Values from experiment

| formula | melting point [°C], experimental |
|---|---|
| P2S5 | 275 |
| LiAlSi2O6 | 1421 |